{"formula": "Fe (saturation induction, 0.05% impurities)", "source": "experimental", "saturation magnetisation [T]": 2.15}
{"formula": "Ni0.78Fe0.22 (fcc, 78.5% Ni, quenched from 600 C)", "source": "experimental", "saturation magnetisation [T]": 1.08}
{"formula": "Mg1.003Fe2.006O4 (ceramic, 11% porosity, 77 K)", "source": "experimental", "saturation magnetisation [T]": 0.148}
{"formula": "Ni0.87Fe0.08Mo0.05 (298 K)", "source": "experimental", "saturation magnetisation [T]": 0.641}
{"formula": "Ni0.8Zn0.2Fe2O4 (spinel)", "source": "experimental", "saturation magnetisation [T]": 0.46}
{"formula": "Fe2O3 (γ (maghemite), 0 K)", "source": "experimental", "saturation magnetisation [T]": 0.503}
{"formula": "Co (saturation polarisation)", "source": "experimental", "saturation magnetisation [T]": 1.79}
{"formula": "Cr2CoGa (possibly incomplete atomic order)", "source": "experimental", "saturation magnetisation [T]": 0.0528}